## SmCu2Si2 (I4/mmm, ThCr2Si2 type, Van Vleck susceptibility, not simple Curie-Weiss, for Sm)
Measured results
effective paramagnetic moment: 1.1 μB